Measured properties

formula	bond length (experimental) [Å]
NaY(SO4)2(H2O) (shortest S-O distance, for S-O)	1.462
PbCO3 (cerussite, mean over CO3 group, for C-O)	1.27
NiP2 (C2/c, PdP2 type, one of two distances, for P-P, 298 K)	2.219
NaMnO2 (Pmmn, β, shortest of three distances in Jahn-Teller distorted octahedron, for Mn-O)	1.91
NaNH4SeO4(H2O)2 (II, Se(II)-O8, for Se-O, 148 K)	1.614
YbFe2O4 (R-3m, shortest of three Fe-O distances, for Fe-O)	1.94
Sb2S2O (P-1, kermesite, shortest of several Sb-O distances, for Sb-O)	1.99
CaCO3 (for C-O)	1.282
LuSBr (Pmmn, powder, FeOCl type, mean of 2 Lu-Br distances, for Lu-Br)	2.78
Ac (for Ac-Ac)	3.756
KBr (Fm-3m, NaCl type, for K-Br)	3.29
CuSO4(H2O)5 (water-sulfate bond with O...O 2.70 A, for O-H)	0.97
RbMnCl3(H2O)2 (P-1, β, for Mn-Cl)	2.47
BaRhO3 (P63/mmc, 4H, shorter of two sets of three, for Rh-O)	1.99
CrAs (Pnma, MnP type, for Cr-As)	2.51
P4S7 (shorter of two P-S bond types, for P-S)	1.95
BaTiO3 (perovskite, Ti at octahedron centre, for Ti-O)	2.005
NaNH4SeO4(H2O)2 (II, Se(II)-O6, for Se-O, 148 K)	1.655
Ga2O3 (β, mean, octahedral Ga site, for Ga-O)	1.993
Zr(IO3)4 (for Zr-O)	2.206
Tm (P63/mmc, A3 (hcp), shorter of two near-neighbour distances, for Tm-Tm, 298 K)	3.447
YBa2Cu4O8 (Cmmm, Y-124, Ba-O4 site pair, for Ba-O)	2.98
SeF3NbF6 (Se1 site, short bond, for Se-F)	1.69
MgO (periclase, mean over octahedral site, for Mg-O)	2.109